For VBe₁₂, the band gap is zero. For Pb₂V₂Se₂O₁₁, the band gap is around 2.39 eV.